{"formula": "Ta2GaC (P63/mmc)", "source": "measured", "unit cell": "a = 3.1 Å, c = 13.57 Å"}